Measured properties

compound	refractive index (experimental)
CaCO3 (R-3c, at 400 nm, calcite, relative to air, along c, 293 K)	1.4973
BeAl2O4 (Pnma, at 589 nm, chrysoberyl, least principal value)	1.747
SiO2 (at 588.997 nm, quartz, absolute index (relative to vacuum), along c, 133 K)	1.5541
GaP (F-43m, at 827 nm, zincblende)	3.178